{"formula": "Mo (approximate value)", "source": "lab-measured", "linear thermal expansion coefficient [10⁻⁶/K]": 5.5}
{"formula": "Ti (alpha, 293 to 573 K)", "source": "lab-measured", "linear thermal expansion coefficient [10⁻⁶/K]": 8.2}